Reported measurements

CaSO4(H2O)2 (at 589 nm, gypsum, middle principal value, 378 K) by measurement -> refractive index 1.519
ZnO (powder, typical pigment, single average value) by measurement -> refractive index 2
SiO2 (amorphous, at 589 nm, standard silica glass) by measurement -> refractive index 1.46
Ca2P6O17 (at 589 nm, greatest principal value) by measurement -> refractive index 1.513
Fe(OH)3 (at 589 nm, greatest principal value) by measurement -> refractive index 1.94
Pt(NH3)2(NO2)2 (at 589 nm, monoclinic, cis isomer, least principal value) by measurement -> refractive index 1.711
PbO (at 589 nm, massicot, anisotropic crystal) by measurement -> refractive index 2.61
ZrSiO4 (at 589 nm, zircon, blue and colorless gem, greatest principal value) by measurement -> refractive index 1.98
Al2O3 (R-3c, at 546 nm, sapphire, in the basal plane, 293 K) by measurement -> refractive index 1.7708
PbSO4 (at 486 nm, anglesite, middle principal value, 293 K) by measurement -> refractive index 1.901
LiAlSiO4 (at 589 nm, low eucryptite, trigonal, in the basal plane) by measurement -> refractive index 1.572
KMg3AlSi3O10(OH)2 (at 589 nm, phlogopite, synthetic, greatest principal value) by measurement -> refractive index 1.588
GaP (at 640 nm) by measurement -> refractive index 3.36
KLa(SO4)2(H2O) (P21/c, at 591 nm, least principal value, 298 K) by measurement -> refractive index 1.55
Nd2(SO4)3(H2O)8 (at 589 nm, least principal value) by measurement -> refractive index 1.5413
YAl3(BO3)4 (at 656.3 nm, Nd-doped (NYAB), in the basal plane) by measurement -> refractive index 1.7728